Reported measurements

## Y3Fe5O12 (Ia-3d, garnet, microwave frequency, commercial microwave garnet)
Measured results
static permittivity: 15

## BiNb0.4Ta0.6O4 (ceramic, microwave frequency)
Measured results
static permittivity: 44

## Ba3Co0.7Zn0.3Nb2O9 (ceramic, at 4 GHz, 0.4 wt% CeO2 added)
Measured results
static permittivity: 34.5

## CdTe
Measured results
static permittivity: 10

## MgGa2O4 (Fd-3m, ceramic, spinel, maximum value among ceramics)
Measured results
static permittivity: 9.3

## LiNbO3 (trigonal, clamped, in the basal plane)
Measured results
static permittivity: 44

## Ba0.97La0.03Ti0.985Ca0.015O3 (ceramic, perovskite, 298 K)
Measured results
static permittivity: 2170

## BaTiO3 (approximate, along ferroelectric axis, along c, 298 K)
Measured results
static permittivity: 160

## B (R-3m, β-B, at 0.5 MHz)
Measured results
static permittivity: 13

## CaF2 (fluorite, static (infinite wavelength))
Measured results
static permittivity: 6.92

## Sr3Bi4Ti6O21 (at microwave frequency)
Measured results
static permittivity: 211

## InAs (cubic)
Measured results
static permittivity: 14.6